{"formula": "Fe (Im-3m, bcc, 298 K)", "source": "experimental", "standard entropy [J/(mol K)]": 27}
{"formula": "Ag2CrO4 (298 K)", "source": "experimental", "standard entropy [J/(mol K)]": 217}
{"formula": "PbO (yellow, 298 K)", "source": "experimental", "standard entropy [J/(mol K)]": 67}
{"formula": "Ce2O3 (298 K)", "source": "experimental", "standard entropy [J/(mol K)]": 152}
{"formula": "PbSe (second-law value extrapolated from high temperature, 298.15 K)", "source": "experimental", "standard entropy [J/(mol K)]": 110}
{"formula": "Sn(OH)2 (precipitated, 298 K)", "source": "experimental", "standard entropy [J/(mol K)]": 155}
{"formula": "H4SiO4 (298.15 K)", "source": "experimental", "standard entropy [J/(mol K)]": 190}
{"formula": "SnS (298 K)", "source": "experimental", "standard entropy [J/(mol K)]": 77}